Experimental results

compound, source, reflectance [%]
"Si3N4 (amorphous, at 619.9 nm, noncrystalline)", measured, 11
Ni (at 488 nm), measured, 57
"MnO(OH) (P21/c, at 546 nm, manganite, γ, minimum over polarisation)", measured, 16.9
"Al (film, at 650 nm, evaporated on polished stainless steel, hemispherical illumination, near-normal viewing, 298 K)", measured, 84.8